Researchers measured AlSO4(OH)(H2O)5 (jurbanite) and found that its monoclinic angle β is 102 °. When MgCaB6O11(H2O)6 (hydroboracite) is measured, the monoclinic angle β is 103 °. Researchers measured Ba3Sb4.66S10 and found that its monoclinic angle β is 100 °. Researchers measured KAl3Si3O10(OH)2 (muscovite-2M1, 298 K) and found that its monoclinic angle β is 95 °.